La5Ti2CuS5O7
Band gap: 1.9 eV

CuAl
Band gap: 0 eV